Laboratory data

NH4Cr(SO4)2(H2O)12 (at 589 nm) was studied experimentally, and its refractive index equals 1.4842.
As measured, NaAlSi3O8 (at 589 nm, albite (low), least principal value) is found to have a refractive index of 1.528.